[measured] Kr (Fm-3m, fcc, 20 K): unit cell = a = 5.6 Å
[measured] Rb2NaTlF6 (Fm-3m, cubic elpasolite): unit cell = a = 8.793 Å
[measured] Hf2Si (I4/mcm, Al2Cu type): unit cell = a = 6.553 Å, c = 5.186 Å
[measured] FeAl2(PO4)2(OH)3(H2O)7 (sigloite): unit cell = c = 7.033 Å
[measured] Te (P3121, hexagonal A8): unit cell = a = 4.454 Å, c = 5.924 Å
[measured] Bi2O3 (P-421c, β, metastable phase): unit cell = a = 7.741 Å, c = 5.634 Å
[measured] Rb2LiGdCl6 (tetragonal elpasolite): unit cell = a = 10.388 Å, c = 10.438 Å
[measured] Zr0.05Ce0.95O2 (cubic, hydrothermally treated at 1000 C): unit cell = a = 5.397 Å
[measured] CaAl2Si2O8 (orthorhombic, 298 K): unit cell = a = 8.22 Å, b = 8.6 Å, c = 4.83 Å
[measured] LiBH4 (orthorhombic, 298 K): unit cell = a = 7.194 Å
[measured] YTaO4 (M (monoclinic)): unit cell = b = 10.89 Å, c = 5.06 Å
[measured] Zn(OH)2 (orthorhombic): unit cell = a = 5.16 Å, b = 8.53 Å, c = 4.92 Å
[measured] NaAl11O17 (beta alumina, ideal formula; beta alumina normally has excess cation): unit cell = a = 5.594 Å, c = 22.53 Å
[measured] UO2(NO3)2(H2O)6: unit cell = c = 11.42 Å
[measured] SiO2 (zeolite H-ZSM-5, orthorhombic, 350 K): unit cell = a = 20.078 Å, b = 19.894 Å, c = 13.372 Å
[measured] Sm3B3N6 (trigonal): unit cell = c = 6.85 Å